When Pb (heat of vaporization to atoms) is measured, the cohesive energy is 46.3 kcal/mol. When Be (enthalpy of atomisation at 298 K, not 0 K, 298.15 K) is measured, the cohesive energy is 77.9 kcal/mol. When Se (enthalpy of atomisation at 298 K, 298.15 K) is measured, the cohesive energy is 56.25 kcal/mol. When K (sublimation enthalpy at 25 C, 298 K) is measured, the cohesive energy is 21.5 kcal/mol. Researchers measured Pr (enthalpy of formation of gaseous atoms at 298 K, 298 K) and found that its cohesive energy is 85 kcal/mol. Researchers measured In (face-centred tetragonal, sublimation enthalpy to monatomic gas, 298.15 K) and found that its cohesive energy is 58.15 kcal/mol. When NaF is measured, the cohesive energy is 182 kcal/mol. When SnO2 (P42/mnm, rutile) is measured, the cohesive energy is 330 kcal/mol. Researchers measured Sc (enthalpy of atomization at 298.15 K, 298 K) and found that its cohesive energy is 91.2 kcal/mol. Researchers measured GaAs and found that its cohesive energy is 154.7 kcal/mol. When Fe (enthalpy of sublimation) is measured, the cohesive energy is 95 kcal/mol. Researchers measured U (enthalpy of atomisation at 298 K, 298 K) and found that its cohesive energy is 126 kcal/mol. When Au (Fm-3m, fcc, enthalpy of atomization) is measured, the cohesive energy is 87.5 kcal/mol. Researchers measured GaN (298 K) and found that its cohesive energy is 204.7 kcal/mol. Researchers measured CaCl2 (total bonding energy per mole of formula units) and found that its cohesive energy is 290 kcal/mol. When V (enthalpy of atomisation) is measured, the cohesive energy is 123 kcal/mol. When Ba (heat of sublimation at 25 C, 298 K) is measured, the cohesive energy is 42 kcal/mol. When Cs (atomisation enthalpy at 298 K, 298 K) is measured, the cohesive energy is 18.83 kcal/mol. When W (sublimation enthalpy at 25 C, 298 K) is measured, the cohesive energy is 203 kcal/mol. Researchers measured Rh (0 K) and found that its cohesive energy is 132.7 kcal/mol. When Zn (standard enthalpy of formation of gaseous atoms) is measured, the cohesive energy is 31 kcal/mol. When Tl (atomisation enthalpy at 300 K, 300 K) is measured, the cohesive energy is 43 kcal/mol. When Sr (α, sublimation enthalpy at 298 K, 298 K) is measured, the cohesive energy is 39.2 kcal/mol. Researchers measured Al2O3 and found that its cohesive energy is 730 kcal/mol. When Zn is measured, the cohesive energy is 32.5 kcal/mol. When Ta (heat of atomization at 25 C, 298 K) is measured, the cohesive energy is 187 kcal/mol. Researchers measured Cd (tabulated as atomization energy of the element) and found that its cohesive energy is 26.7 kcal/mol. When Ag (Fm-3m, A1, heat of sublimation at 298 K, 298 K) is measured, the cohesive energy is 67.9 kcal/mol. When Li (heat of sublimation, approximate) is measured, the cohesive energy is 39 kcal/mol. When Mg (heat of atomization at 300 K, 300 K) is measured, the cohesive energy is 36 kcal/mol. When Al (heat of atomization at 300 K, 300 K) is measured, the cohesive energy is 78 kcal/mol. Researchers measured Mo (298 K) and found that its cohesive energy is 157.5 kcal/mol.